Laboratory data

In the laboratory, Bi(BO2)3 (at 589 nm, greatest principal value) shows a refractive index of 1.9518.
According to lab measurements, Cu2Cl(OH)3 (at 589 nm, atacamite) has a refractive index of 1.86.
In the laboratory, KTa0.65Nb0.35O3 (tetragonal perovskite, in the basal plane) shows a refractive index of 2.32.
According to lab measurements, K2SO4 (at 589 nm, arcanite) has a refractive index of 1.494.
In the laboratory, SiO2 (amorphous, film, at 193 nm, ion beam sputtered) shows a refractive index of 1.61.
In the laboratory, ZrSiO4 (I41/amd, zircon, least principal value) shows a refractive index of 1.926.
In the laboratory, SrCO3 (at 589 nm, strontianite, greatest principal value) shows a refractive index of 1.669.
In the laboratory, NiSO4(H2O)7 (at 486 nm, least principal value) shows a refractive index of 1.4729.
In the laboratory, AlAsO4 (at 589 nm, in the basal plane) shows a refractive index of 1.591.
In the laboratory, MgAl2O4 (Fd-3m, at 589 nm, spinel) shows a refractive index of 1.714.
According to lab measurements, Fe(UO2)2(AsO4)2(H2O)12 (P42/n, at 589 nm, kahlerite, in the basal plane) has a refractive index of 1.634.
In the laboratory, NaBeSi3O7(OH) (at 589 nm, eudidymite, least principal value) shows a refractive index of 1.544.
According to lab measurements, PbWO4 has a refractive index of 2.3.
According to lab measurements, (NH4)(UO2)(PO4)(H2O)3 (at 589 nm, uramphite, single index given) has a refractive index of 1.585.
According to lab measurements, Ca3Al2(SiO4)3 (Ia-3d, at 589 nm, garnet, pure synthetic end member) has a refractive index of 1.734.
In the laboratory, Al23O27N5 (ceramic, at 3390 nm, γ-AlON, spinel) shows a refractive index of 1.722.
According to lab measurements, Se (at 589 nm, in the basal plane, 298 K) has a refractive index of 3.
According to lab measurements, TiO2 (powder, rutile, average over directions) has a refractive index of 2.76.
According to lab measurements, NaAlSi2O6(H2O) (analcime, red light) has a refractive index of 1.487.
In the laboratory, Mg4Fe(OH)10Cl(H2O)3 (at 589 nm, iowaite, in the basal plane) shows a refractive index of 1.543.
According to lab measurements, KH2PO4 (at 1060 nm, along c, 293 K) has a refractive index of 1.46.
In the laboratory, (NH4)2Mg(SO4)2(H2O)6 (at 589 nm, boussingaultite, least principal value) shows a refractive index of 1.4716.
In the laboratory, LiNbO3 (at 589.3 nm, in the basal plane) shows a refractive index of 2.286.
In the laboratory, BaTiO3 (film, at 400 nm, tetragonal perovskite, Zn-doped, Zn:Ti 6 mol%, sol-gel on Si, 298 K) shows a refractive index of 1.98.
In the laboratory, Zn5AgInS7 (at 639 nm, in the basal plane, 298 K) shows a refractive index of 2.39.
In the laboratory, MgB3O3(OH)5(H2O)5 (at 589 nm, kurnakovite) shows a refractive index of 1.508.
In the laboratory, AgFe3(SO4)2(OH)6 (at 589 nm, in the basal plane) shows a refractive index of 1.882.
In the laboratory, BeSO4(H2O)4 (I-4c2, at 589 nm, tetragonal H4_3, in the basal plane) shows a refractive index of 1.472.
According to lab measurements, BeO (typical value, in the basal plane) has a refractive index of 1.717.
According to lab measurements, CuSO4 (at 589 nm, greatest principal value, 298 K) has a refractive index of 1.739.
In the laboratory, Mg3B7O13Cl (at 589 nm, boracite) shows a refractive index of 1.667.
In the laboratory, YAlO3 (along b) shows a refractive index of 1.9118.